Laboratory data

When GaAs (80 K) is measured, the zone-centre LO phonon is 294 cm⁻¹.
When AlN (P63mc, wurtzite, A1) is measured, the zone-centre LO phonon is 890 cm⁻¹.
Researchers measured In0.3Ga0.7As (film, GaAs-like mode, carbon-doped p-type, x approximately 0.3, 298 K) and found that its zone-centre LO phonon is 282 cm⁻¹.
When CdS (E1, ordinary ray, in the basal plane) is measured, the zone-centre LO phonon is 304 cm⁻¹.
When BaO (Fm-3m, NaCl type) is measured, the zone-centre LO phonon is 425 cm⁻¹.
When GaAs (F-43m, zincblende, 4 K) is measured, the zone-centre LO phonon is 297 cm⁻¹.
Researchers measured CdS0.6Se0.4 (CdS-like mode of two-mode mixed crystal) and found that its zone-centre LO phonon is 295 cm⁻¹.
Researchers measured GaN (P63mc, wurtzite, E1, heavily doped n-type) and found that its zone-centre LO phonon is 741 cm⁻¹.
Researchers measured GaAs (low electron density limit, 298 K) and found that its zone-centre LO phonon is 292 cm⁻¹.
Researchers measured Hg0.8Cd0.2Te (zinc blende, HgTe-like mode, p-type, 77 K) and found that its zone-centre LO phonon is 140 cm⁻¹.
When CdSe0.15Te0.85 (F-43m, zincblende, CdSe-like mode, 300 K) is measured, the zone-centre LO phonon is 184 cm⁻¹.
When ZnTe is measured, the zone-centre LO phonon is 200 cm⁻¹.
When GaN (P63mc, film, wurtzite, E1, 2 um film on sapphire, 298 K) is measured, the zone-centre LO phonon is 742 cm⁻¹.
When NaF (Fm-3m, rock salt) is measured, the zone-centre LO phonon is 420 cm⁻¹.
When RbI (Fm-3m, NaCl type) is measured, the zone-centre LO phonon is 103 cm⁻¹.
When GaP0.977N0.023 (film, GaN-like mode, tensile strained layer on GaP, 298 K) is measured, the zone-centre LO phonon is 498.3 cm⁻¹.
When AlN (P63mc, wurtzite, A1, 298 K) is measured, the zone-centre LO phonon is 888 cm⁻¹.
When BN (F-43m, sphalerite, 298 K) is measured, the zone-centre LO phonon is 1306 cm⁻¹.
When PbF2 (film, fluorite, film on Al) is measured, the zone-centre LO phonon is 340 cm⁻¹.
Researchers measured AlSb (zincblende) and found that its zone-centre LO phonon is 340 cm⁻¹.
Researchers measured Si (Fd-3m, diamond) and found that its zone-centre LO phonon is 519.2 cm⁻¹.
When AgBr (Fm-3m, NaCl type) is measured, the zone-centre LO phonon is 128 cm⁻¹.
Researchers measured CaF2 (Fm-3m, fluorite, 100 K) and found that its zone-centre LO phonon is 474 cm⁻¹.
Researchers measured GaSb (F-43m, zincblende, 4 K) and found that its zone-centre LO phonon is 241 cm⁻¹.